Experimental results

composition & method & resistivity [μΩ cm] \\
\hline
ZrC (ceramic, sintered body, 293 K) & experiment & 64 \\
WC (hexagonal, 298 K) & experiment & 22 \\
Fe62Ni16Si8B14 (amorphous) & experiment & 130 \\
Nd (residual resistivity subtracted, 80 K) & experiment & 25 \\
In (293 K) & experiment & 8.7 \\
Na (ideal, residual resistivity subtracted, 273 K) & experiment & 4.289 \\
CeFeAsO (P4/nmm, polycrystal, ZrCuSiAs type, sintered pellet, 300 K) & experiment & 5400 \\
Bi2Rh2O7 (Fd-3m, pyrochlore, nominal, oxygen content 7-x, 300 K) & experiment & 3000 \\
Mg (hcp) & experiment & 4.6 \\
Tm (ideal, residual resistivity subtracted, 273 K) & experiment & 58 \\
K (solid at melting point, 336.8 K) & experiment & 8.32 \\
Sb (refined metal) & experiment & 41.7 \\